Experimental results

CdTe (F-43m, zincblende, density-of-states, light holes) | measured | hole mass 0.14 m_e
CdSe (P63mc, wurtzite, A valence band, in the basal plane) | measured | hole mass 0.45 m_e
InAs (298 K) | measured | hole mass 0.41 m_e
PbTe (conductivity (electric-susceptibility) mass, doped samples, 77 K) | measured | hole mass 0.05 m_e
Ge (density-of-states, split-off band included) | measured | hole mass 0.34 m_e
Sb2Te3 (R-3m, lower valence band, density-of-states) | measured | hole mass 0.97 m_e
InSe (in the basal plane) | measured | hole mass 0.5 m_e
Si (Fd-3m, diamond, heavy holes, 298 K) | measured | hole mass 0.49 m_e
PbS (density-of-states, p-type, 120 K) | measured | hole mass 0.23 m_e
Cu2GeSe3 | measured | hole mass 0.4 m_e
Cd3P2 | measured | hole mass 0.5 m_e
Bi2Se3 | measured | hole mass 0.12 m_e
Si (Fd-3m, diamond, approximately density-of-states) | measured | hole mass 0.55 m_e
Ge (density-of-states, 300 K) | measured | hole mass 0.42 m_e
PbTe (Fm-3m, rock salt, L valley, transverse, 4.2 K) | measured | hole mass 0.025 m_e
Sb2Te2.95Se0.05 (8.4e+19 carriers per cm³, density-of-states, second non-equivalent valence band extremum (md2), p-type, 100 K) | measured | hole mass 1.5 m_e